Values from experiment

compound	band gap (lab-measured) [eV]
Ho2O3	5.42
SiC (P63mc, 6H, low temperature)	3.02
Ga0.51In0.49P (disordered alloy, approximate value, lattice matched to GaAs)	1.9
CuAlGeSe4	2.25
CuIn3Se5 (ordered vacancy compound, depends on preparation)	1.21
GaAs (direct, approximate value)	1.5
In0.83Al0.17N (P63mc, film, wurtzite, zero-density gap, corrected for Burstein-Moss shift and renormalization, spectroscopic ellipsometry, 298 K)	1.14
Ge3Bi2Te6 (0 K)	0.24
PbS (approximate value)	0.4
PbTe (lightly doped, 300 K)	0.3
PbTe (Fm-3m, rock-salt, direct, 4 K)	0.19
Ga0.73In0.27P (film, indirect, photoluminescence, 80 K)	2.3
Bi4Ge3O12 (I-43d, eulytite, approximate value, 298 K)	4.1
Cu2Te (indirect, 300 K)	1.04
Ce3Bi4Pt3 (approximate, twice the activation energy, above about 50 K, activated resistivity)	0.01
CaTiO3 (film, indirect, polycrystalline film, low-energy EELS)	3.83
Ga2O3 (C2/m, β, indirect, ARPES)	4.85
InN (300 K)	0.64
FeP2 (Pnnm, ceramic, marcasite/loellingite type, approximate thermal gap, from slope Eg/2kT, resistivity vs temperature, 550 to 800 K)	0.4
HgIn2Te4 (defect chalcopyrite structure uncertain, 298 K)	0.86
CuGaSe2	1.71
GaN (wurtzite, 298 K)	3.39
GaAs (F-43m, zincblende, value listed with bound-exciton luminescence data)	1.52
ZnGeP2 (I-42d, chalcopyrite, direct, 0 K)	2.2
Cs4CuSb2Cl12 (layered double perovskite, direct)	1.0
Si3N4 (amorphous, 300 K)	4.7
Cs2AgBiBr6 (double perovskite, indirect, approximate)	2.1
Cd0.9Zn0.1Te (nominal value for 10% Zn, semi-insulating, 298 K)	1.56
SiC (P63mc, 4H, below 5 K)	3.29
SiC (α, 300 K)	2.86
AgI (P63mc, wurtzite)	3.0
CuInTe2 (I-42d, chalcopyrite, direct)	1.06